Measured properties

| composition | hyperfine field [kOe], experimental |
|---|---|
| FeOOH (β, for Fe, 77 K) | 466 |
| Y2.8Ca0.2Sb0.1Fe4.9O12 (Ia-3d, garnet, supertransferred field at Sb5+ site, for Sb) | 267 |
| Mn0.2Zn0.8Fe2O4 (B site, fitted pattern 3, in 50 kOe applied field, for Fe, 4.2 K) | 468 |
| FeOOH (powder, goethite, natural, in sedimentary rock, possibly Al/Ti substituted, for Fe, 78 K) | 494 |
| Fe0.91C0.09 (martensite, Fe nearest neighbour to octahedral C, for Fe, 65 K) | 316 |
| Fe3O4 (magnetite, site with 67% of the Fe, for Fe) | 463 |
| MnB (higher-frequency line of two, for B, 300 K) | 24 |
| Fe (dilute implanted Xe impurity, high-field site, for Xe, 4.2 K) | 1480 |